According to lab measurements, Ti0.987Co0.013O2 (I41/amd, film, anatase, per Co atom, oxygen-deficient, sputtered film, 300 K) has a saturation moment per atom of 0.0108 μB.

In the laboratory, Tb3Fe28.0Cr1.0H4.2 (C2/m, powder, 298 K) shows a saturation moment per atom of 0.964 μB.

According to lab measurements, Fe3O4 (Fd-3m, spinel) has a saturation moment per atom of 0.607 μB.

According to lab measurements, YTiO3 (b and c are easy axes, 4.2 K) has a saturation moment per atom of 0.168 μB.

In the laboratory, SmFe2Co8SiC0.5 (I41/amd, powder, BaCd11 type, 4.2 K) shows a saturation moment per atom of 0.746 μB.

According to lab measurements, YFeAl (P63/mmc, MgZn2 type) has a saturation moment per atom of 0.033 μB.

According to lab measurements, Lu2Fe14C (in a field of 8 T, 5 K) has a saturation moment per atom of 1.61 μB.

According to lab measurements, Cu0.5Fe0.5Cr2S4 (Fd-3m, polycrystal, spinel, 0 K) has a saturation moment per atom of 0.414 μB.